Values from experiment

Measurements on SrI2(H2O)2 (Pcmn setting) yield a unit cell of a = 15.581 Å, b = 4.34 Å, c = 9.881 Å.

Measurements on Sr2LuSbO6 (cubic) yield a unit cell of a = 8.188 Å.

Measurements on Pb5(AsO4)3Cl (P63/m, mimetite) yield a unit cell of a = 10.212 Å, c = 7.419 Å.

Measurements on U (α-U (A20)) yield a unit cell of a = 2.844 Å, b = 5.869 Å, c = 4.932 Å.

By experiment, one obtains for FeP4 (monoclinic) a unit cell of a = 4.619 Å, b = 13.678 Å, c = 7.002 Å.

Measurements on Cu2Ge1.55Se3 (cubic) yield a unit cell of a = 5.568 Å.

By experiment, one obtains for CaSn(BO3)2 (R-3, nordenskiöldine) a unit cell of a = 4.853 Å.

By experiment, one obtains for LiZnAs (filled zincblende) a unit cell of a = 5.924 Å.

By experiment, one obtains for Au2Pb (cF24) a unit cell of a = 7.93 Å.

Measurements on (Fe0.8Mg0.2)2SiO4 (Fd-3m, γ (spinel), 296 K) yield a unit cell of a = 8.204 Å.

By experiment, one obtains for Ge38P8I2Br6 (P-43n, clathrate-I) a unit cell of a = 10.43 Å.

Measurements on LuCoO3 (298 K) yield a unit cell of c = 7.295 Å.

Measurements on Ni3GaSb (ε, hexagonal) yield a unit cell of c = 5.141 Å.

By experiment, one obtains for Sb3O6(OH) (Fd-3m, stibiconite) a unit cell of a = 10.27 Å.

Measurements on Cu0.5Mn1.25Sn1.25S4 (Fd-3m, spinel) yield a unit cell of a = 10.43 Å.

By experiment, one obtains for Rb2.74(NH4)2.26Fe3O(SO4)6(H2O)7 a unit cell of a = 9.783 Å, b = 9.586 Å, c = 18.389 Å.

Measurements on Ag2BaGeSe4 (orthorhombic) yield a unit cell of c = 8.316 Å.

By experiment, one obtains for Cu2CdGeSe4 (β, orthorhombic) a unit cell of a = 8.062 Å.

By experiment, one obtains for FeLa2S4 (monoclinic superstructure) a unit cell of a = 16.59 Å, b = 10.86 Å, c = 14.02 Å.

By experiment, one obtains for AlWO4 a unit cell of a = 9.069 Å, b = 5.705 Å, c = 4.541 Å.

Measurements on ThZn4 (I4/mmm, D13) yield a unit cell of a = 4.273 Å, c = 10.359 Å.

Measurements on Co1.73Ge (P63/mmc, NiAs type) yield a unit cell of a = 3.92 Å, c = 5 Å.

By experiment, one obtains for KGd(WO4)2 (Nd-doped) a unit cell of a = 8.1 Å, b = 10.43 Å, c = 7.6 Å.

By experiment, one obtains for Eu2In (Co2Si type) a unit cell of a = 7.445 Å, b = 5.573 Å, c = 10.306 Å.